Measured properties

When CrSBr (A-type, ferromagnetic layers coupled antiferromagnetically) is measured, the magnetic order is antiferromagnetic.
When NaNiO2 (ferromagnetic layers stacked antiparallel, metamagnetic) is measured, the magnetic order is antiferromagnetic.
Researchers measured Ba2FeReO6 (B-site ordered perovskite) and found that its magnetic order is ferrimagnetic.
When La0.89Sr0.11MnO3 (Pnma, orthorhombic Pbnm, spins mainly along b) is measured, the magnetic order is ferromagnetic.
When Ce5Rh3 (Pu5Rh3 type) is measured, the magnetic order is antiferromagnetic.
When MnPd3 (I4/mmm, tetragonal) is measured, the magnetic order is antiferromagnetic.
When NdNi2Fe2B (as-cast, 1/4/1 phase as majority constituent) is measured, the magnetic order is ferromagnetic.
Researchers measured Pb3Fe2WO9 (perovskite, coexists with ferroelectricity) and found that its magnetic order is antiferromagnetic.
When FeBO3 is measured, the magnetic order is antiferromagnetic.
When ErS is measured, the magnetic order is antiferromagnetic.
Researchers measured MnV2O4 (spinel, non-coplanar, tetragonal phase on cooling) and found that its magnetic order is ferrimagnetic.
Researchers measured V2O3 (insulating low-temperature phase) and found that its magnetic order is antiferromagnetic.
When Dy2NiGe3 (polycrystal, AlB2-derived hexagonal) is measured, the magnetic order is antiferromagnetic.
When Ca2Fe1.5Mn0.5O5 (brownmillerite, Gy-type at low temperature) is measured, the magnetic order is antiferromagnetic.
Researchers measured CeCu2Si2 (A-type, slightly Cu-deficient; incommensurate spin-density wave) and found that its magnetic order is antiferromagnetic.
Researchers measured La2CoMnO6 (B-site ordered double perovskite) and found that its magnetic order is ferromagnetic.
When HoScO3 (orthorhombic) is measured, the magnetic order is antiferromagnetic.
Researchers measured Fe(NH4)(SO4)2(H2O)12 and found that its magnetic order is antiferromagnetic.
When Sm is measured, the magnetic order is antiferromagnetic.
Researchers measured CaCu3Fe4O12 (perovskite) and found that its magnetic order is ferrimagnetic.
When LaFe11.6Si1.4 is measured, the magnetic order is ferromagnetic.
When NiO (rocksalt) is measured, the magnetic order is antiferromagnetic.
When DyCoO3 (Pnma, GdFeO3 type, canted) is measured, the magnetic order is antiferromagnetic.
When YbRh2Si2 (I4/mmm, zero field, below about 80 mK) is measured, the magnetic order is antiferromagnetic.
Researchers measured La0.7Sr0.2K0.1MnO3 (powder, rhombohedral perovskite) and found that its magnetic order is ferromagnetic.
When Ni4N (Pm-3m, perovskite-type (Fe4N type)) is measured, the magnetic order is ferromagnetic.
When Fe2O3 (R-3c, hematite, corundum, weak parasitic ferromagnetism; spin canting only above Morin transition) is measured, the magnetic order is antiferromagnetic.
Researchers measured GdCo11FeB6 (R-3m) and found that its magnetic order is ferrimagnetic.
When FeTiO3 (R-3, ilmenite, A-type) is measured, the magnetic order is antiferromagnetic.
Researchers measured VBO3 and found that its magnetic order is ferromagnetic.
When Fe2O3 (R-3c, α) is measured, the magnetic order is antiferromagnetic.
Researchers measured Co80B10P10 (amorphous) and found that its magnetic order is ferromagnetic.